Fe (293 to 373 K) by measurement -> linear thermal expansion coefficient 11.4 10⁻⁶/K
CaWO4 (I41/a, scheelite, along c, 293 to 793 K) by measurement -> linear thermal expansion coefficient 19.2 10⁻⁶/K
AlN (ceramic, hexagonal, indicative value, 298 to 1273 K) by measurement -> linear thermal expansion coefficient 4.8 10⁻⁶/K
Cu (film, electrodeposited) by measurement -> linear thermal expansion coefficient 16.7 10⁻⁶/K
ThSiO4 (β, monoclinic, along a, 1173 K) by measurement -> linear thermal expansion coefficient 9.9 10⁻⁶/K
MgO (298 to 1273 K) by measurement -> linear thermal expansion coefficient 15 10⁻⁶/K
Al22.667O28N4 (nominal composition, x typically 1, 300 to 473 K) by measurement -> linear thermal expansion coefficient 5.8 10⁻⁶/K
ThO2 (Fm-3m, fluorite type, mean coefficient on heating, labelled alpha-1000) by measurement -> linear thermal expansion coefficient 8.2 10⁻⁶/K
HgS (trigonal, in the basal plane, 293 to 473 K) by measurement -> linear thermal expansion coefficient 18.1 10⁻⁶/K
BeO (ceramic, 298 to 673 K) by measurement -> linear thermal expansion coefficient 7.5 10⁻⁶/K
InSb (F-43m, zinc blende) by measurement -> linear thermal expansion coefficient 5.3 10⁻⁶/K
CsI (Pm-3m, CsCl type, Na-doped) by measurement -> linear thermal expansion coefficient 49 10⁻⁶/K
Mg2SiO4 (Pnma, forsterite, Cr4+-doped laser crystal) by measurement -> linear thermal expansion coefficient 9.5 10⁻⁶/K
Al (100 K) by measurement -> linear thermal expansion coefficient 12.2 10⁻⁶/K
Al2O3 (corundum, mean value up to 1200 C) by measurement -> linear thermal expansion coefficient 8.6 10⁻⁶/K
Y3Al5O12 (673 K) by measurement -> linear thermal expansion coefficient 6.6 10⁻⁶/K
TiO2 (773 K) by measurement -> linear thermal expansion coefficient 7 10⁻⁶/K
Gd2Zr2O7 (mean value) by measurement -> linear thermal expansion coefficient 11.5 10⁻⁶/K
AgI (along c, 313 K) by measurement -> linear thermal expansion coefficient -3.97 10⁻⁶/K
SiO2 (amorphous, 298 K) by measurement -> linear thermal expansion coefficient 0.57 10⁻⁶/K
SiO2 (amorphous, fused silica, 300 K) by measurement -> linear thermal expansion coefficient 0.52 10⁻⁶/K
ZnFe2O4 (spinel, mean value) by measurement -> linear thermal expansion coefficient 7 10⁻⁶/K
Fe2O3 (R-3c, hematite, mean coefficient) by measurement -> linear thermal expansion coefficient 9.4 10⁻⁶/K
UO2 (Fm-3m, fluorite, 293 to 1698 K) by measurement -> linear thermal expansion coefficient 9.38 10⁻⁶/K
Ba3(B3O6)2 (R3, β, along c) by measurement -> linear thermal expansion coefficient 36 10⁻⁶/K
LiBr (Fm-3m, NaCl type) by measurement -> linear thermal expansion coefficient 50 10⁻⁶/K
MgO (ceramic, mean coefficient) by measurement -> linear thermal expansion coefficient 15 10⁻⁶/K
BaTiO3 (above the Curie point, 413 to 1473 K) by measurement -> linear thermal expansion coefficient 14 10⁻⁶/K
Pt (room temperature or 0-100 C mean) by measurement -> linear thermal expansion coefficient 8.99 10⁻⁶/K
Al2O3 (whisker, along its length) by measurement -> linear thermal expansion coefficient 7.7 10⁻⁶/K
BaCeO3 (298 to 1000 K) by measurement -> linear thermal expansion coefficient 11.2 10⁻⁶/K
C (amorphous, vitreous (glassy) carbon, as carbonized, density 1.54 g/cm3 with closed nanopores, 293 to 473 K) by measurement -> linear thermal expansion coefficient 3.5 10⁻⁶/K